Values from experiment

Task: give the experimental result for HoAu2Si2.
Answer: magnetic order ferromagnetic

Q: What magnetic order has been measured for MnAl2O4 (spinel)?
A: antiferromagnetic.

Q: What magnetic order has been measured for Pr0.8Ca0.2MnO3?
A: ferromagnetic.

Task: give the experimental result for RbCoBr3 (P63/mmc).
Answer: magnetic order antiferromagnetic